{"formula": "NH4H2PO4 (tetragonal)", "source": "lab-measured", "piezoelectric coefficient d14 [pC/N]": 1.7}
{"formula": "KH2PO4 (tetragonal paraelectric, 298 K)", "source": "lab-measured", "piezoelectric coefficient d14 [pC/N]": 1.28}
{"formula": "SiO2 (quartz)", "source": "lab-measured", "piezoelectric coefficient d14 [pC/N]": -0.727}
{"formula": "NaBrO3 (343 K)", "source": "lab-measured", "piezoelectric coefficient d14 [pC/N]": 3.2}
{"formula": "ZnS (cubic, 293 K)", "source": "lab-measured", "piezoelectric coefficient d14 [pC/N]": -3.27}
{"formula": "KH2PO4 (tetragonal paraelectric, 298 K)", "source": "lab-measured", "piezoelectric coefficient d14 [pC/N]": 1.3}
{"formula": "AlSb (F-43m, zincblende)", "source": "lab-measured", "piezoelectric coefficient d14 [pC/N]": 1.7}
{"formula": "SiO2 (trigonal, point group D3)", "source": "lab-measured", "piezoelectric coefficient d14 [pC/N]": 0.8}
{"formula": "NH4H2PO4", "source": "lab-measured", "piezoelectric coefficient d14 [pC/N]": 1.7}
{"formula": "SiO2 (α-quartz, right-handed, IEEE 1978 convention)", "source": "lab-measured", "piezoelectric coefficient d14 [pC/N]": -0.7763}
{"formula": "SiO2 (α-quartz, 298 K)", "source": "lab-measured", "piezoelectric coefficient d14 [pC/N]": 0.727}
{"formula": "NaClO3 (343 K)", "source": "lab-measured", "piezoelectric coefficient d14 [pC/N]": 2.5}
{"formula": "Li2SO4(H2O)", "source": "lab-measured", "piezoelectric coefficient d14 [pC/N]": 4.67}
{"formula": "NH4Cl (P-43m, approximate, low-temperature ordered phase, 243 K)", "source": "lab-measured", "piezoelectric coefficient d14 [pC/N]": 6}
{"formula": "InAs (F-43m, zincblende, 300 K)", "source": "lab-measured", "piezoelectric coefficient d14 [pC/N]": 1.14}
{"formula": "CdTe (77 K)", "source": "lab-measured", "piezoelectric coefficient d14 [pC/N]": 1.68}